Reported measurements

## VS (298 K)
Measured results
formation enthalpy: -188 kJ/mol

## NH4H2AsO4 (298.15 K)
Measured results
formation enthalpy: -1059.8 kJ/mol

## UBi2 (298 K)
Measured results
formation enthalpy: -102.5 kJ/mol

## CaAl2SiO6 (Ca-Al pyroxene, 298.15 K)
Measured results
formation enthalpy: -3299 kJ/mol

## ZrF4 (monoclinic, 298 K)
Measured results
formation enthalpy: -1911 kJ/mol

## Mn(OH)2 (amorphous, 298 K)
Measured results
formation enthalpy: -695 kJ/mol

## Ca2Al2SiO7 (gehlenite, Al/Si disordered)
Measured results
formation enthalpy: -4007.6 kJ/mol

## RbBrO3
Measured results
formation enthalpy: -367.3 kJ/mol

## ZnTe
Measured results
formation enthalpy: -117.6 kJ/mol

## Al2O3(H2O) (Cmcm, boehmite, 298 K)
Measured results
formation enthalpy: -1974.8 kJ/mol

## CaS (Fm-3m, oldhamite, 298 K)
Measured results
formation enthalpy: -474.9 kJ/mol

## HfC0.958 (298.15 K)
Measured results
formation enthalpy: -209.5 kJ/mol

## TaBr5 (298 K)
Measured results
formation enthalpy: -602.9 kJ/mol

## Co(OH)2 (pink solid, 298 K)
Measured results
formation enthalpy: -539.7 kJ/mol

## Ni3Al (cubic, 298 K)
Measured results
formation enthalpy: -153.1 kJ/mol

## SrSO4 (298 K)
Measured results
formation enthalpy: -1445.7 kJ/mol